formula, source, unit cell
ScFeSi2 (TiFeSi2 type), experimental, "a = 9.74 Å, b = 8.98 Å, c = 7.79 Å"
"Ba0.95Sr0.05Ti0.9Zr0.1O3 (ceramic, cubic)", experimental, a = 4.03 Å
Pu3Al (SrPb3 type), experimental, "a = 4.5 Å, c = 4.54 Å"
"MgSiP2 (I-42d, chalcopyrite, 298 K)", experimental, c = 10.1 Å
Al2Si4O10(OH)2 (pyrophyllite-1Tc), experimental, "a = 5.16 Å, b = 8.97 Å, c = 9.35 Å"
"PbSm3Nb6Cl15O6 (powder, cubic)", experimental, a = 14.06 Å
"BaFe12O19 (P63/mmc, M-type hexaferrite)", experimental, "a = 5.88 Å, c = 23 Å"
Na2CdGe2Se6 (monoclinic), experimental, "a = 7.59 Å, b = 13.18 Å, c = 12.07 Å"